Experimental results

Measurements on TiO2 (at 589 nm, brookite, natural mineral, gamma minus alpha) yield a birefringence of 0.117.
Measurements on CaAl2Si4O12(H2O)4 (at 589 nm, laumontite) yield a birefringence of 0.01.